Laboratory data

Ba0.6Sr0.2Ca0.2Nb2O6 | measured | ferroelectric Curie temperature 194 °C